formula	density (experimental) [g/cm³]
Ag16Sb2S11 (polybasite)	6
Ag3SbS3 (pyrargyrite)	5.9